Reported measurements

Researchers measured KTiOAsO4 (mm2, d31, fundamental 1064 nm where available) and found that its second-harmonic coefficient is 2.3 pm/V.
When CdSe (d31, for mid-IR use) is measured, the second-harmonic coefficient is 18 pm/V.
Researchers measured KSrCO3F (P-62m, d22, measured relative to d36 of KDP) and found that its second-harmonic coefficient is 0.5 pm/V.
When Gd2(MoO4)3 (at 1060 nm, orthorhombic, d31) is measured, the second-harmonic coefficient is -2.3 pm/V.
Researchers measured LiGaO2 (at 1064 nm, d32, relative to quartz d11) and found that its second-harmonic coefficient is 0.15 pm/V.
Researchers measured BaB2O4 (β, d31) and found that its second-harmonic coefficient is 0.08 pm/V.
Researchers measured NH4H2PO4 (d14) and found that its second-harmonic coefficient is 0.503 pm/V.
When BaTiO3 (at 1064 nm, tetragonal 4mm, d15) is measured, the second-harmonic coefficient is 17 pm/V.